## SiC (at 200 nm, in the basal plane)
Measured results
extinction coefficient: 1.06

## Au (at 2000 nm)
Measured results
extinction coefficient: 12.5

## Mo (at 12398 nm)
Measured results
extinction coefficient: 68.51

## Li (at 122.8 nm)
Measured results
extinction coefficient: 0.108